Measured properties

## GaN (400 K)
Measured results
thermal conductivity: 1.5 W/(cm K)

## Ni (373.2 K)
Measured results
thermal conductivity: 0.827 W/(cm K)

## TiC (sample density 4.77 g/cm3, 1620 K)
Measured results
thermal conductivity: 0.406 W/(cm K)

## MgO (recommended values, 99.96% pure, 100 K)
Measured results
thermal conductivity: 2.7 W/(cm K)

## UO2 (approximate value, temperature only roughly 1000 K, 1000 K)
Measured results
thermal conductivity: 0.035 W/(cm K)

## C (diamond)
Measured results
thermal conductivity: 19.74 W/(cm K)

## Au (fcc, 283 to 373 K)
Measured results
thermal conductivity: 3.098 W/(cm K)

## Cd (purity at least 99.9%, 6 K)
Measured results
thermal conductivity: 44.2 W/(cm K)

## Mo
Measured results
thermal conductivity: 1.424 W/(cm K)

## Al (high-purity, 600 K)
Measured results
thermal conductivity: 2.31 W/(cm K)

## Sb (trigonal, 300 K)
Measured results
thermal conductivity: 0.244 W/(cm K)

## SiO2 (amorphous, 298 K)
Measured results
thermal conductivity: 0.014 W/(cm K)